{"formula": "ZnO (at 633 nm, wurtzite, r33, clamped)", "source": "experimental", "Pockels coefficient [pm/V]": 2.6}
{"formula": "KH2PO4 (at 556 nm, r63, 295 K)", "source": "experimental", "Pockels coefficient [pm/V]": -10}
{"formula": "KH2PO4 (point group -42m, r63, 298 K)", "source": "experimental", "Pockels coefficient [pm/V]": 11}
{"formula": "CdTe (at 27950 nm, r41, unclamped, magnitude only)", "source": "experimental", "Pockels coefficient [pm/V]": 5}
{"formula": "KH2PO4 (tetragonal, r63)", "source": "experimental", "Pockels coefficient [pm/V]": -10}
{"formula": "RbTiOAsO4 (at 633 nm, r13)", "source": "experimental", "Pockels coefficient [pm/V]": 14}
{"formula": "K2Mg2(SO4)3 (at 546 nm, r41, unclamped)", "source": "experimental", "Pockels coefficient [pm/V]": 0.4}
{"formula": "ZnO (at 633 nm, hexagonal, r13, clamped)", "source": "experimental", "Pockels coefficient [pm/V]": 1.4}
{"formula": "K0.6Li0.4NbO3 (r13)", "source": "experimental", "Pockels coefficient [pm/V]": 8.9}
{"formula": "KH2PO4 (component not stated; the one relevant to Pockels cells)", "source": "experimental", "Pockels coefficient [pm/V]": 11}
{"formula": "KH2PO4 (KDP, r63)", "source": "experimental", "Pockels coefficient [pm/V]": 11}
{"formula": "LiNbO3 (at 3390 nm, trigonal, effective rc = r33 - r13(no/ne)^3, unclamped)", "source": "experimental", "Pockels coefficient [pm/V]": 18}